Experimental results

## SiO2 (α-quartz, longer of two Si-O bonds, for Si-O)
Measured results
bond length: 1.616 Å

## ClF2AsF6 (monoclinic, terminal F in anion, for As-F)
Measured results
bond length: 1.67 Å

## K2Cd(NO2)4 (first nitrite ligand, both bonds equal, for N-O)
Measured results
bond length: 1.26 Å

## Mg3Si4O10(OH)2 (talc, mean over M(2) octahedron, for Mg-O)
Measured results
bond length: 2.07 Å

## Ru (P63/mmc, hcp, average over the 12 near neighbours, for Ru-Ru)
Measured results
bond length: 2.67 Å

## Ca(OH)2 (uncorrected for thermal motion, for O-H, 133 K)
Measured results
bond length: 0.944 Å

## CuSO4(H2O)5 (water-sulfate bond with O...O 2.70 A, for O-H)
Measured results
bond length: 0.97 Å

## ZrSe3 (ZrSe3 type, monoclinic, for Zr-Se)
Measured results
bond length: 2.73 Å

## Lu (P63/mmc, hcp, for Lu-Lu)
Measured results
bond length: 3.44 Å

## Ge (cubic, for Ge-Ge, 293 K)
Measured results
bond length: 2.45 Å

## Pt(NH3)4CuCl4 (P21/c, Becton's salt, shortest of distorted octahedron, for Cu-Cl)
Measured results
bond length: 2.271 Å

## Ba3(P3O9)2(H2O)6 (P-1, mean over third 9-coordinate Ba site, for Ba-O)
Measured results
bond length: 2.87 Å

## Rb2AgI3 (Pnma, K2AgI3 type, terminal I, for Ag-I)
Measured results
bond length: 2.834 Å

## Fe2O3 (γ, spinel type, for Fe-O)
Measured results
bond length: 1.88 Å

## Zn2P2O7 (C2/c, α, shortest at Zn(A) site, for Zn-O)
Measured results
bond length: 1.955 Å

## CaHPO4 (for P-O)
Measured results
bond length: 1.54 Å

## H2O (ice, oxygen-oxygen distance between neighbouring molecules, for O-O)
Measured results
bond length: 2.76 Å

## Li4MgReO6 (C2/m, four longer bonds of compressed octahedron, for Re-O)
Measured results
bond length: 1.962 Å

## CaB6 (Pm-3m, CaB6 type, for Ca-B)
Measured results
bond length: 3.06 Å

## V3O5 (P2/c, low-temperature monoclinic, V(22)-O(11), two bonds, for V-O, 298 K)
Measured results
bond length: 2.0414 Å

## FeF2 (mean M-X distance, for Fe-F)
Measured results
bond length: 2.08 Å

## Pt (Fm-3m, fcc, for Pt-Pt, 298 K)
Measured results
bond length: 2.77 Å

## NaMnAs (P4/nmm, Cu2Sb type, for Mn-As)
Measured results
bond length: 2.59 Å

## Nd1.8Sr1.2Cu2O6 (equatorial Cu-O, for Cu-O)
Measured results
bond length: 1.928 Å

## BaGeO3 (bridging oxygen in chain, for Ge-O)
Measured results
bond length: 1.87 Å

## CdSb (oP16, for Sb-Sb)
Measured results
bond length: 2.81 Å

## CsV3O8 (P21/m, monoclinic, apical bond of second type of VO5 square pyramid, for V-O)
Measured results
bond length: 1.65 Å

## (NH4)2PO3F(H2O) (one of three inequivalent P-O bonds, for P-O)
Measured results
bond length: 1.501 Å

## IrAs3 (Im-3, skutterudite, shorter edge of rectangular anion ring, for As-As, 298 K)
Measured results
bond length: 2.47 Å

## GeO2 (six-coordinate octahedral Ge, for Ge-O)
Measured results
bond length: 1.88 Å

## VO2 (P42/mnm, rutile (R), shortest of two distances in the VO6 octahedron, for V-O)
Measured results
bond length: 1.9211 Å

## P3N3F6 (cyclic trimer, for P-F)
Measured results
bond length: 1.52 Å